Reported measurements

When Ni(OH)2 (1s, for O) is measured, the core-level binding energy is 531.2 eV.
When Cs2SnI6 (Fm-3m, film, 3d3/2, solution-processed, approximate, for Sn) is measured, the core-level binding energy is 496 eV.